In the laboratory, RbMnCl3 (doped with <1% Sm3+, for Mn, 130 to 300 K) shows an effective paramagnetic moment of 5.85 μB. According to lab measurements, Mn0.005Cu0.995 (spin-glass alloy, clusters may enhance moment, for Mn) has an effective paramagnetic moment of 5.4 μB. In the laboratory, Cr2O3 (for Cr, 400 to 485 K) shows an effective paramagnetic moment of 3.63 μB. In the laboratory, EuFe4As12 (Im-3, filled skutterudite, for Eu) shows an effective paramagnetic moment of 6.93 μB. According to lab measurements, Cs2CrCl4(H2O)2 (approximate, common value for the salt series, for Cr, 90 to 295 K) has an effective paramagnetic moment of 4.8 μB. In the laboratory, YbC2 (CaC2 type, for Yb) shows an effective paramagnetic moment of 4.14 μB. According to lab measurements, Tm (for Tm, in the basal plane) has an effective paramagnetic moment of 7.62 μB. In the laboratory, Fe7S8 (pyrrhotite, for Fe) shows an effective paramagnetic moment of 5.93 μB. According to lab measurements, NiO (Fm-3m, rock salt, for Ni) has an effective paramagnetic moment of 4.6 μB. According to lab measurements, Sm2O3 (from susceptibility at T, not Curie-Weiss fit, for Sm, 375 K) has an effective paramagnetic moment of 1.77 μB. According to lab measurements, Cr(ClO4)2(H2O)6 (high-spin, for Cr, 300 K) has an effective paramagnetic moment of 4.97 μB. In the laboratory, UTl3 (Pm-3m, AuCu3 type, Curie-Weiss fit above 200 K, approximate, for U) shows an effective paramagnetic moment of 3.6 μB. In the laboratory, CoCl2(H2O)6 (for Co) shows an effective paramagnetic moment of 4.87 μB. In the laboratory, CrF3 (R-3c, for Cr) shows an effective paramagnetic moment of 4.1 μB. In the laboratory, Cr2S5 (for Cr, 100 to 390 K) shows an effective paramagnetic moment of 4.17 μB. In the laboratory, Y2Co7B3 (for Co) shows an effective paramagnetic moment of 1.77 μB. In the laboratory, Pt0.995Mn0.005 (dilute spin-glass alloy, above freezing temperature, for Mn) shows an effective paramagnetic moment of 6 μB. According to lab measurements, La(Ni0.925Al0.075)13 (for Ni) has an effective paramagnetic moment of 1.36 μB. In the laboratory, Fe0.0023Cu0.9977 (Curie-Weiss fit at high temperature, for Fe) shows an effective paramagnetic moment of 4 μB. According to lab measurements, GdF3 (for Gd, 300 K) has an effective paramagnetic moment of 7.79 μB. According to lab measurements, LiFePO4 (powder, olivine, for Fe) has an effective paramagnetic moment of 4.98 μB. In the laboratory, UNi2Ge2 (I4/mmm, ThCr2Si2 type, for U) shows an effective paramagnetic moment of 3.08 μB. In the laboratory, Ni(OH)2 (P-3m1, trigonal, for Ni) shows an effective paramagnetic moment of 3.2 μB. In the laboratory, V2O3 (fit above TN and below 400 K, with constant term, for V, in the basal plane) shows an effective paramagnetic moment of 2.352 μB. According to lab measurements, TbAu2In (Fm-3m, L2_1 (Heusler), for Tb) has an effective paramagnetic moment of 9.7 μB. In the laboratory, ZnMnO3 (R-3, ilmenite, for Mn) shows an effective paramagnetic moment of 3.9 μB. According to lab measurements, EuNi2As2 (for Eu) has an effective paramagnetic moment of 7.41 μB. According to lab measurements, AmF3 (for Am) has an effective paramagnetic moment of 1.3 μB. In the laboratory, NpO2 (from Curie-Weiss behaviour, for Np) shows an effective paramagnetic moment of 2.95 μB. According to lab measurements, YNi3CuB (for Ni) has an effective paramagnetic moment of 0.5 μB. According to lab measurements, NdNi2Sn2 (for Nd) has an effective paramagnetic moment of 3.73 μB. In the laboratory, Cu57Zr43 (amorphous, dilute Mn impurity in the host alloy, approximate, for Mn) shows an effective paramagnetic moment of 1.6 μB.